Experimental results

In the laboratory, KAlSi3O8 (monoclinic, K-exchanged feldspar, about 98 mol% Or) shows a unit cell of a = 8.6 Å, b = 13.03 Å, c = 7.18 Å.